Measured properties

Ag0.725Cd0.275 (for Cd, 799 to 1068 K) was studied experimentally, and its activation energy of diffusion equals 35.95 kcal/mol.

As measured, Ti (polycrystal, β, higher-energy term of two, for P, 1223 to 1873 K) is found to have an activation energy of diffusion of 56.5 kcal/mol.

As measured, U0.906Mo0.094 (for U, 1073 to 1313 K) is found to have an activation energy of diffusion of 33 kcal/mol.

As measured, Se (polycrystal, for Fe, 313 to 373 K) is found to have an activation energy of diffusion of 8.88 kcal/mol.

As measured, Ni0.5001Ga0.4999 (polycrystal, for Ga, 1083 to 1384 K) is found to have an activation energy of diffusion of 41.2 kcal/mol.

Ti (α, for N, 773 to 1098 K) was studied experimentally, and its activation energy of diffusion equals 45.2 kcal/mol.

As measured, Al2O3 (self-diffusion, for O, 1773 to 2073 K) is found to have an activation energy of diffusion of 152 kcal/mol.

Zr (β, chemical diffusion, 0-3.9 at% Sn, for Sn, 1373 to 1573 K) was studied experimentally, and its activation energy of diffusion equals 36 kcal/mol.

In (for In, along a, 312 to 417 K) was studied experimentally, and its activation energy of diffusion equals 18.7 kcal/mol.

As measured, Fe (Fm-3m, polycrystal, γ, for Ni, 1425 to 1673 K) is found to have an activation energy of diffusion of 77.6 kcal/mol.

Cu (for Ni) was studied experimentally, and its activation energy of diffusion equals 57 kcal/mol.

As measured, Ti (polycrystal, beta, high-energy term of two-exponential fit, for Mo, 1173 to 1873 K) is found to have an activation energy of diffusion of 73 kcal/mol.

As measured, Cu (for Cu) is found to have an activation energy of diffusion of 49.3 kcal/mol.

Fe0.9814V0.0186 (for Cr) was studied experimentally, and its activation energy of diffusion equals 57 kcal/mol.

Nb (polycrystal, for Nb, 2073 to 2273 K) was studied experimentally, and its activation energy of diffusion equals 100.6 kcal/mol.

Fe (Im-3m, α (bcc), for Au) was studied experimentally, and its activation energy of diffusion equals 62 kcal/mol.

As measured, C (for U, in the basal plane, 1673 to 2473 K) is found to have an activation energy of diffusion of 115 kcal/mol.

Tl (polycrystal, α, for Ag, in the basal plane, 353 to 523 K) was studied experimentally, and its activation energy of diffusion equals 11.8 kcal/mol.

Nb0.5U0.5 (polycrystal, for U, 1473 to 1723 K) was studied experimentally, and its activation energy of diffusion equals 57.2 kcal/mol.

As measured, C (graphite, for U, along c, 1673 to 2093 K) is found to have an activation energy of diffusion of 129.5 kcal/mol.

Pu0.5Zr0.5 (εβ, intrinsic diffusion in a concentration gradient, for Pu, 973 to 1143 K) was studied experimentally, and its activation energy of diffusion equals 28 kcal/mol.

As measured, C (P63/mmc, graphite, pyrolytic graphite, near theoretical density, for U, along c) is found to have an activation energy of diffusion of 129.5 kcal/mol.

As measured, Cd (P63/mmc, hcp, average of parallel and perpendicular to c, for Cd) is found to have an activation energy of diffusion of 18.5 kcal/mol.

As measured, Co (polycrystal, for Co, 1288 to 1573 K) is found to have an activation energy of diffusion of 65 kcal/mol.